Reported measurements

According to lab measurements, La (from heat capacity near T = half theta, calorimetric) has a Debye temperature of 130 K.

According to lab measurements, Pb0.05Sn0.95Te (Fm-3m, NaCl structure, from room-temperature elastic constants, elastic) has a Debye temperature of 187 K.

According to lab measurements, Ag (from T^3 law at very low T, calorimetric) has a Debye temperature of 225 K.

In the laboratory, Ru (low-temperature limit, calorimetric) shows a Debye temperature of 600 K.

In the laboratory, Ba8Ag2.1Ge41.9 (resistivity) shows a Debye temperature of 210 K.

According to lab measurements, AgInSe2 has a Debye temperature of 138 K.

According to lab measurements, Be (hexagonal) has a Debye temperature of 1000 K.

According to lab measurements, BN (F-43m, zincblende, low-temperature limit, elastic) has a Debye temperature of 1930 K.

According to lab measurements, Bi (fitted to heat capacity near half the Dulong-Petit value, calorimetric) has a Debye temperature of 120 K.

According to lab measurements, Ag (Debye fit to heat capacity where Cv is about half the Dulong-Petit value, calorimetric) has a Debye temperature of 215 K.

In the laboratory, Th (high-temperature value, from half the Debye temperature up to it, calorimetric) shows a Debye temperature of 150 K.

According to lab measurements, Pb (low-temperature limit, calorimetric, 0 K) has a Debye temperature of 107 K.

In the laboratory, CuInTe2 (I-42d, chalcopyrite) shows a Debye temperature of 156 K.

According to lab measurements, Rb (calorimetric) has a Debye temperature of 59 K.

In the laboratory, Na (low-temperature limit; may be partly transformed from bcc to hcp, calorimetric) shows a Debye temperature of 158 K.

In the laboratory, Se (P3221, hexagonal, low-temperature limit, below 4 K, calorimetric) shows a Debye temperature of 152 K.

In the laboratory, Re0.30Os0.70 (P63/mmc, A3 (hcp), low-temperature limit, calorimetric) shows a Debye temperature of 382 K.

According to lab measurements, Ge (from Debye-Waller factor, diffraction, 300 K) has a Debye temperature of 290 K.

In the laboratory, AgInTe2 (I-42d, chalcopyrite, 0 K value, calorimetric) shows a Debye temperature of 156 K.

In the laboratory, MgO (Fm-3m, rock salt, Hill average of single-crystal constants, elastic, 300 K) shows a Debye temperature of 941 K.

In the laboratory, GdCu2 (polycrystal, calorimetric) shows a Debye temperature of 198 K.

According to lab measurements, Cd (Debye fit, deviations expected at low temperature, calorimetric) has a Debye temperature of 168 K.

According to lab measurements, Li (Im-3m, bcc) has a Debye temperature of 400 K.

In the laboratory, C8KHg shows a Debye temperature of 301 K.

In the laboratory, InP (F-43m, sphalerite, from heat capacity at the stated temperature, calorimetric, 200 K) shows a Debye temperature of 424 K.

In the laboratory, Al (high-T fit to heat capacity near half the Debye temperature, calorimetric) shows a Debye temperature of 389 K.

According to lab measurements, YBa2Cu3O6.7 (p-type) has a Debye temperature of 380 K.

According to lab measurements, Ti (low-temperature limit, calorimetric, 0 K) has a Debye temperature of 430 K.

According to lab measurements, CaF2 (limit at 0 K, elastic) has a Debye temperature of 514 K.

In the laboratory, Cr (Im-3m, bcc, low-temperature limit, calorimetric) shows a Debye temperature of 600 K.

According to lab measurements, Al (Debye curve fitted at T near the Debye temperature, calorimetric) has a Debye temperature of 398 K.

In the laboratory, Fe (calorimetric, 32 to 95 K) shows a Debye temperature of 453 K.